Measured properties

By experiment, one obtains for MoOCl3 (monoclinic) a melting point of 570.15 K. Measurements on SbCl3 (SbCl3 type) yield a melting point of 346 K. By experiment, one obtains for Nb2Be17 a melting point of 1922 K. By experiment, one obtains for MgAl2O4 (approximate) a melting point of 2408 K. By experiment, one obtains for H2S (triple point) a melting point of 187.63 K. By experiment, one obtains for Cu a melting point of 1358.6 K. By experiment, one obtains for SiO2 a melting point of 1989 K. Measurements on TlNO3 yield a melting point of 483 K. Measurements on O2 (Pm-3n, cubic) yield a melting point of 54.39 K. Measurements on Ne (solid) yield a melting point of 25 K. Measurements on KAg(PO3)2 (incongruent) yield a melting point of 703 K. By experiment, one obtains for Al2O3 (hexagonal) a melting point of 2319 K.